Reported measurements

[measured] SrHg3 (P63/mmc, Ni3Sn type): unit cell = a = 6.906 Å, c = 5.106 Å